Q: What shear modulus has been measured for Mg1.86Fe0.14SiO4 (Pnma, olivine, isotropic average, 298 K)?
A: 79.1 GPa.

Task: give the experimental result for Fe2O3 (hematite, 298 K).
Answer: shear modulus 92.8 GPa

Task: give the experimental result for Fe (Im-3m, bcc).
Answer: shear modulus 87 GPa

Q: What shear modulus has been measured for C (Fd-3m, diamond, isotropic average, 298 K)?
A: 535.7 GPa.

Task: give the experimental result for NaBr (polycrystal, cubic, polycrystalline average calculated from single-crystal elastic data, 293 K).
Answer: shear modulus 11 GPa

Q: What shear modulus has been measured for TlBr?
A: 8.8 GPa.

Task: give the experimental result for U (polycrystal, α-rolled at 600 C, 298 K).
Answer: shear modulus 78.6 GPa

Q: What shear modulus has been measured for Al23O27N5 (ceramic, γ-AlON)?
A: 130 GPa.

Q: What shear modulus has been measured for BC2N (polycrystal, cubic, nanocrystalline)?
A: 238 GPa.

Q: What shear modulus has been measured for Y (polycrystal, 298 K)?
A: 25 GPa.

Task: give the experimental result for Al2O3 (ceramic, 99.5% purity, 298 K).
Answer: shear modulus 152 GPa

Task: give the experimental result for Ag.
Answer: shear modulus 27.6 GPa

Q: What shear modulus has been measured for Fe?
A: 79.43 GPa.

Q: What shear modulus has been measured for Ni (fcc)?
A: 75.842 GPa.

Q: What shear modulus has been measured for SiC (ceramic, extrapolated to zero porosity, 298 K)?
A: 193 GPa.

Task: give the experimental result for Fe (Im-3m, polycrystal, α).
Answer: shear modulus 82.38 GPa

Q: What shear modulus has been measured for Al (polycrystal, pure)?
A: 25 GPa.

Task: give the experimental result for Cr (polycrystal, 298 K).
Answer: shear modulus 115 GPa

Task: give the experimental result for Mg2SiO4 (wadsleyite (β), isotropic average, 298 K).
Answer: shear modulus 114 GPa

Q: What shear modulus has been measured for SiO2 (P42/mnm, stishovite)?
A: 220 GPa.

Task: give the experimental result for KCl (Fm-3m, rock salt, Hill average from single-crystal elastic constants, 295 K).
Answer: shear modulus 9.5 GPa

Task: give the experimental result for Cu (288 K).
Answer: shear modulus 43.7 GPa

Q: What shear modulus has been measured for Pr2Fe14B (isotropic material, 298 K)?
A: 59.5 GPa.

Q: What shear modulus has been measured for Cu (fcc, commercial purity)?
A: 46 GPa.

Task: give the experimental result for TiO2 (P42/mnm, rutile).
Answer: shear modulus 112.4 GPa

Task: give the experimental result for H2O (ice, polycrystal average from single-crystal values).
Answer: shear modulus 3.4 GPa

Task: give the experimental result for Fe (soft, 293 K).
Answer: shear modulus 81.6 GPa

Q: What shear modulus has been measured for Ni (99.7% purity, 273 K)?
A: 77 GPa.

Q: What shear modulus has been measured for Au (polycrystal, hard-drawn)?
A: 28.5 GPa.

Task: give the experimental result for H2O (ice I, 270 K).
Answer: shear modulus 3.4 GPa

Task: give the experimental result for Cu (commercially pure wrought copper, C10100-C10300).
Answer: shear modulus 44.13 GPa

Task: give the experimental result for Al ((111) face, relaxed modulus for {111}<11-2> slip system, derived from measured elastic constants, not polycrystal average, along [11-2]).
Answer: shear modulus 27.4 GPa